[experimental] Al(UO2)3(PO4)2(OH)3 (at 589 nm, upalite, least principal value): refractive index = 1.6
[experimental] S4N4 (at 589 nm, least principal value, 298 K): refractive index = 1.9
[experimental] Cu2Al2(AsO4)2(OH)4(H2O) (at 589 nm, luetheite, middle principal value): refractive index = 1.8
[experimental] BaCO3 (at 589 nm, witherite, least principal value): refractive index = 1.5
[experimental] SrO (Fm-3m, at 589 nm, halite type): refractive index = 1.9
[experimental] Ca(UO2)4(AsO4)2(OH)4(H2O)6 (Cmcm, at 589 nm, arsenuranylite, least principal value): refractive index = 1.7
[experimental] Mn3B7O13Cl (at 589 nm, chambersite, greatest principal value): refractive index = 1.7
[experimental] (NH4)2Co(SO4)2(H2O)6 (at 486 nm, greatest principal value): refractive index = 1.5
[experimental] FeAsO4(H2O)2 (at 589 nm, scorodite): refractive index = 1.8
[experimental] Bi12TiO20 (at 514 nm, 298 K): refractive index = 2.6
[experimental] SrCoF4 (at 589 nm, middle principal value): refractive index = 1.5
[experimental] SiO2 (amorphous, at 404.656 nm, glass): refractive index = 1.5
[experimental] Na3CaPSiO7 (P2/c, at 589 nm, clinophosinaite, middle principal value): refractive index = 1.6
[experimental] NaZn3(AsO4)(AsO3OH)2 (C2/c, at 589 nm, o'danielite, natural sample with 2.9% MgO, greatest principal value): refractive index = 1.8
[experimental] Na2CO3(H2O)10 (at 589 nm, natron, middle principal value): refractive index = 1.4
[experimental] Ge (at 5000 nm): refractive index = 4